{"formula": "PbS (Fm-3m, at 400 nm, galena)", "source": "measured", "reflectance [%]": 52.8}
{"formula": "Ni (at 500 nm)", "source": "measured", "reflectance [%]": 55}
{"formula": "ZnS (F-43m, at 370 nm, sphalerite, natural mineral, mean of measurements, in air)", "source": "measured", "reflectance [%]": 19.9}
{"formula": "Cu (film, at 1000 nm, evaporated)", "source": "measured", "reflectance [%]": 98.5}
{"formula": "NiAsS (at 600 nm, gersdorffite, natural mineral, mean of measurements, in air)", "source": "measured", "reflectance [%]": 45.9}
{"formula": "RuAsS (at 589 nm, ruarsite, natural mineral, polished section)", "source": "measured", "reflectance [%]": 43.8}
{"formula": "PtCu (at 546 nm, rhombohedral mineral, R2 of anisotropic section)", "source": "measured", "reflectance [%]": 60.5}
{"formula": "Al (at 10000 nm, polished surface, 298 K)", "source": "measured", "reflectance [%]": 98.4}
{"formula": "SnS (Pnma, at 700 nm, herzenbergite, R1, lower of two polarisations)", "source": "measured", "reflectance [%]": 39.3}
{"formula": "Ag2Se (naumannite, white light (3050 K source), relative to pyrite 54.5%, mean over orientations, 298 K)", "source": "measured", "reflectance [%]": 32.6}
{"formula": "Fe3AlC0.8 (at 545 nm)", "source": "measured", "reflectance [%]": 45.6}
{"formula": "Cu2Sb (P4/nmm, at 580 nm, cuprostibite, R2 of anisotropic polished section, natural mineral)", "source": "measured", "reflectance [%]": 44}